{"formula": "SiO2 (quartz, right-handed quartz)", "source": "measured", "piezoelectric coefficient d11 [pC/N]": 2.27}
{"formula": "La3Ga5SiO14 (langasite)", "source": "measured", "piezoelectric coefficient d11 [pC/N]": 6.16}